Values from experiment

formula, source, density [g/cm³]
"WB (δ, tetragonal)", experimental, 15.74
"TlFe2S3 (picotpaulite, calculated from X-ray cell)", experimental, 5.2
"In2Se3 (hexagonal, 298 K)", experimental, 5.8
BaTiO3, experimental, 6.017
"CuInSe2 (I-42d, chalcopyrite)", experimental, 5.75
"Sr3Al2As4 (monoclinic, from X-ray cell, 200 K)", experimental, 4.259
"TbIn3S6 (Pbam, orthorhombic, directly measured density)", experimental, 4.59
BaAl2Si2O8(H2O) (cymrite), experimental, 3.413
"MnB (Pnma, orthorhombic)", experimental, 6.45
"MnSO4(H2O) (α, monoclinic)", experimental, 2.95
"Ca (approximate, rounded value)", experimental, 1.5
"Ge2Bi2Te5 (trigonal, from X-ray cell)", experimental, 7.244
NbN (fcc), experimental, 8.47
Mg2Pb (583 K), experimental, 5.034
ZrSiO4 (zircon), experimental, 4.669
"RuSc (Pm-3m, B2)", experimental, 7.4
In (initial density of shock-test sample), experimental, 7.279
"PbS (galena, approximate, 298 K)", experimental, 7.58
Ni(ClO4)2(H2O)6, experimental, 2.252
"Ca5(PO4)3(OH) (P63/m, hydroxylapatite)", experimental, 3.08
Sr2InSbO6 (cubic), experimental, 6.34
"Pd3As (I-4, Fe3P type)", experimental, 10.88
S (orthorhombic), experimental, 2.1
CaB2Si2O8 (danburite), experimental, 2.98
"PbS (galena, specific gravity of mineral)", experimental, 7.5
"NbF5 (C2/m, monoclinic)", experimental, 3.54
"Y2S3 (monoclinic, theoretical density)", experimental, 3.87
Na2Al2Si3O10(H2O)2 (natrolite), experimental, 2.2
In2Te3 (fcc), experimental, 5.78
"AgBr (solid at melting point, 705 K)", experimental, 6.03
Ra, experimental, 5.501
LiB3O5 (orthorhombic), experimental, 2.47